{"formula": "LiI (crystal at melting point, for Li-I)", "source": "experimental", "bond length [Å]": 3.12}
{"formula": "Mg2Sn (Fm-3m, fluorite, for Mg-Sn)", "source": "experimental", "bond length [Å]": 2.92}
{"formula": "KZrF5(H2O) (P21/c, for Zr-O)", "source": "experimental", "bond length [Å]": 2.3}
{"formula": "Lu2Cl2C (P-3m1, 1T, for Lu-C)", "source": "experimental", "bond length [Å]": 2.424}
{"formula": "YBa2Cu3O6.45 (Pmmm, orthorhombic, Cu(2)-O(2) in-plane bond, for Cu-O)", "source": "experimental", "bond length [Å]": 1.93}
{"formula": "NbTe4 (NbTe4 type, tetragonal, average subcell structure, superstructure neglected, for Nb-Te)", "source": "experimental", "bond length [Å]": 2.902}
{"formula": "Sn (β (white, tetragonal), for Sn-Sn)", "source": "experimental", "bond length [Å]": 3.02}
{"formula": "LiFePO4 (Pnma, triphylite, average Fe-O bond length, for Fe-O)", "source": "experimental", "bond length [Å]": 2.157}
{"formula": "ZrSe3 (P21/m, ZrSe3 type, variant A, shortest metal-chalcogen distance, for Zr-Se)", "source": "experimental", "bond length [Å]": 2.717}
{"formula": "Al2O3 (R-3c, corundum, for Al-O)", "source": "experimental", "bond length [Å]": 1.92}
{"formula": "YAlO3 (Pnma, GdFeO3-type perovskite, mean over the BO6 octahedron, for Al-O)", "source": "experimental", "bond length [Å]": 1.911}
{"formula": "Na10Be4Si4O17 (P-43m, Na(1)-O(2), shortest Na-O, for Na-O)", "source": "experimental", "bond length [Å]": 2.277}
{"formula": "Si (amorphous, film, evaporated, for Si-Si)", "source": "experimental", "bond length [Å]": 2.35}
{"formula": "Cd(NH3)4I4 (for Cd-N)", "source": "experimental", "bond length [Å]": 2.341}
{"formula": "SiO2 (high cristobalite (cubic), for Si-O, 573 K)", "source": "experimental", "bond length [Å]": 1.61}
{"formula": "S (rhombohedral, within S6 rings, for S-S)", "source": "experimental", "bond length [Å]": 2.057}